Reported measurements

Q: What activation energy of diffusion has been measured for Nb (bcc, divacancy term of two-exponential fit, for Nb)?
A: 438 kJ/mol.

Q: What activation energy of diffusion has been measured for Nb (for Ni, 1261 to 1519 K)?
A: 336.7 kJ/mol.

Task: give the experimental result for CdS (for Au, 573 to 973 K).
Answer: activation energy of diffusion 202.6 kJ/mol

Task: give the experimental result for TeF6 (bcc, molecular self-diffusion, for TeF6).
Answer: activation energy of diffusion 52.3 kJ/mol

Q: What activation energy of diffusion has been measured for Fe (Fm-3m, γ (fcc), for S)?
A: 202 kJ/mol.

Task: give the experimental result for Ta (for C, 1723 to 2473 K).
Answer: activation energy of diffusion 162 kJ/mol

Task: give the experimental result for Mo (for H, 523 to 623 K).
Answer: activation energy of diffusion 35.55 kJ/mol

Task: give the experimental result for CaAl2Si2O8 (anorthite, Sr-Ca interdiffusion, An93Ab6, in air, for Sr, along perpendicular to (010), 998 to 1348 K).
Answer: activation energy of diffusion 329.7 kJ/mol

Q: What activation energy of diffusion has been measured for Ti (β, high-temperature term of two-exponential fit, for Cr, 1220 to 1900 K)?
A: 274 kJ/mol.

Task: give the experimental result for Ag0.0160TaS2 (apparent (chemical) diffusion, intercalated Ag, for Ag, 321 to 365 K).
Answer: activation energy of diffusion 45.7 kJ/mol

Q: What activation energy of diffusion has been measured for FeO (wustite, nonstoichiometric, H2O/H2 pressure ratio 0.6, for O, 973 to 1423 K)?
A: 286.6 kJ/mol.

Task: give the experimental result for Fe (Im-3m, bcc, paramagnetic state, for Mo).
Answer: activation energy of diffusion 272.8 kJ/mol

Q: What activation energy of diffusion has been measured for Ti (β, second term (Q2) of two-exponential fit, for U, 1173 to 1773 K)?
A: 89.2 kJ/mol.

Task: give the experimental result for Fe0.937Si0.063 (polycrystal, for Fe, 1073 to 1573 K).
Answer: activation energy of diffusion 229.9 kJ/mol

Task: give the experimental result for Ag (for Se, 759 to 1109 K).
Answer: activation energy of diffusion 157 kJ/mol

Q: What activation energy of diffusion has been measured for Zr (β, bcc, low-temperature term of two-exponential fit, for Zr)?
A: 116 kJ/mol.

Task: give the experimental result for CoO (for O, 1448 to 1833 K).
Answer: activation energy of diffusion 397 kJ/mol

Q: What activation energy of diffusion has been measured for Ta (for O)?
A: 111.79 kJ/mol.

Task: give the experimental result for Fe (γ, for Mn).
Answer: activation energy of diffusion 282.6 kJ/mol

Q: What activation energy of diffusion has been measured for Si (dilute, for Al)?
A: 329 kJ/mol.

Q: What activation energy of diffusion has been measured for Fe0.791Cr0.209 (for Fe, 973 to 1098 K)?
A: 215.6 kJ/mol.

Task: give the experimental result for ZrN (δ, N composition range varies with temperature, for N, 1623 to 1973 K).
Answer: activation energy of diffusion 251.2 kJ/mol

Q: What activation energy of diffusion has been measured for Fe (bcc, for H)?
A: 4.5 kJ/mol.

Q: What activation energy of diffusion has been measured for Zr (P63/mmc, α (hcp), for O)?
A: 196.6 kJ/mol.

Q: What activation energy of diffusion has been measured for Pb (for Sn, 510 to 560 K)?
A: 96.5 kJ/mol.

Q: What activation energy of diffusion has been measured for Cd (hcp, self-diffusion, for Cd, in the basal plane)?
A: 82 kJ/mol.

Q: What activation energy of diffusion has been measured for Cr0.25Fe0.75 (interdiffusion, for Cr-Fe, 974 to 1124 K)?
A: 258.7 kJ/mol.

Task: give the experimental result for Fe (γ, interstitial diffusion, for N).
Answer: activation energy of diffusion 145 kJ/mol

Task: give the experimental result for Ge (for Ge).
Answer: activation energy of diffusion 318 kJ/mol

Task: give the experimental result for Co (chemical diffusion, dilute solute, for C, 723 to 1073 K).
Answer: activation energy of diffusion 149.3 kJ/mol

Task: give the experimental result for Li (polycrystal, for Bi, 413 to 450 K).
Answer: activation energy of diffusion 198 kJ/mol

Q: What activation energy of diffusion has been measured for Nb (chemical interdiffusion, for Mo, 2073 to 2438 K)?
A: 552.7 kJ/mol.